Measured properties

## CuSO4(H2O)5 (shortest metal-oxygen distance in octahedron, for Cu-O)
Experimental results
bond length: 1.95 Å

## Bi2MoO6 (koechlinite, shortest Bi-O distance, for Bi-O)
Experimental results
bond length: 2.25 Å